| composition | Néel temperature [K], experimental |
|---|---|
| Mn (γ) | 580 |
| SmFeO3 (distorted perovskite) | 674 |
| Na2NiFeF7 (polycrystal) | 88 |
| Tb | 229.15 |
| NaFeP2O7 (monoclinic, zero applied field) | 29.2 |
| EuF2 | 1 |
| LiMn1.5Fe0.5O4 (spinel) | 34 |
| Rb2FeF5 (three-dimensional ordering of chain compound) | 9.3 |